Experimental results

formula, source, resistivity [μΩ cm]
"Nb (annealed 1 h at 1500 C, about 99.9% purity, 298 K)", lab-measured, 14.69
Bi (523 K), lab-measured, 260
"Pb (Fm-3m, fcc, 298 K)", lab-measured, 22
"Os (along c, 1000 K)", lab-measured, 27
Gd (hcp), lab-measured, 134
"NbN (prepared by powder nitridation, 300 K)", lab-measured, 60
"Fe (approximate, 293 K)", lab-measured, 10
Mo (bulk value), lab-measured, 5.2
BaMoO3 (300 K), lab-measured, 2000
"Ti (printed as electrical conductivity, 293 K)", lab-measured, 42
Os (373.2 K), lab-measured, 11.4
Zn (300 K), lab-measured, 6.13
"C (graphite, conductivity, natural crystal, along a, 298 K)", lab-measured, 38.5
"Er (P63/mmc, hcp, along c, 298 K)", lab-measured, 60.3
"Cu0.925Au0.075 (80 wt% Cu, 400 K)", lab-measured, 5.99
Ru (273 K), lab-measured, 7.157
"Mg0.955Al0.045 (polycrystal, 273 K)", lab-measured, 13.1
"Sb (film, electrodeposited from cyanide solution)", lab-measured, 32
Fe0.717Al0.283 (16 wt% Al), lab-measured, 153
La2Mo2O7 (298 K), lab-measured, 300
Fe (473 K), lab-measured, 22.6
"Co2MnSi (full-Heusler, given as conductivity, 300 K)", lab-measured, 21.7
Pt0.7976Ir0.2024, lab-measured, 31
"Zr (soft, 293 K)", lab-measured, 41
"Ni (Fm-3m, fcc, 295 K)", lab-measured, 6.99
Np (orthorhombic), lab-measured, 120
"Be (conductivity, 298 K)", lab-measured, 4
"Cu (Fm-3m, fcc, high-purity electrolytic copper, 293 K)", lab-measured, 1.681
Mo (standard conditions), lab-measured, 4.9
Ag (given as electrical conductivity), lab-measured, 1.59
Co (298 K), lab-measured, 5.26
W2C (hexagonal (L'3)), lab-measured, 80